- Ho2O3: Néel temperature (measured) 1.2 K
- UPt3 (small-moment order, short-ranged, possibly defect-induced): Néel temperature (measured) 5 K